Laboratory data

Experiment gives Si (2p3/2, relative to valence band maximum, for Si) a core-level binding energy of 98.74 eV. Experiments find that Ta2O5 (film, 4f, oxide in Ta/Ta2O5 bilayer, for Ta) has a core-level binding energy of 26.3 eV.